[experimental] Ti2O3 (R-3c, corundum type, lattice part, 298 K): thermal conductivity = 4.4 W/(m K)
[experimental] Be (600 K): thermal conductivity = 126 W/(m K)
[experimental] SiO2 (amorphous, film, thin thermally grown oxide): thermal conductivity = 1.3 W/(m K)
[experimental] Ti (solid at melting point): thermal conductivity = 31 W/(m K)
[experimental] Al (99.5% purity, 373 K): thermal conductivity = 222 W/(m K)
[experimental] Si3N4 (293 K): thermal conductivity = 23 W/(m K)
[experimental] GaSb (lattice part): thermal conductivity = 44 W/(m K)
[experimental] W (273 K): thermal conductivity = 190 W/(m K)
[experimental] S (amorphous, contains a little crystalline sulfur, 73 K): thermal conductivity = 0.16 W/(m K)
[experimental] Ag (973 K): thermal conductivity = 376 W/(m K)
[experimental] Nb (573 K): thermal conductivity = 55 W/(m K)
[experimental] SiC (F-43m, β): thermal conductivity = 120 W/(m K)
[experimental] U (300 K): thermal conductivity = 28 W/(m K)
[experimental] Cu0.902Zn0.098 (α (fcc), 90-10 brass by weight, 473 K): thermal conductivity = 225 W/(m K)
[experimental] MgAl2O4 (ceramic, spinel, corrected to zero porosity, 873 K): thermal conductivity = 8.1 W/(m K)
[experimental] Cu (polycrystal, annealed, average between 20 and 300 K, 20 to 300 K): thermal conductivity = 474 W/(m K)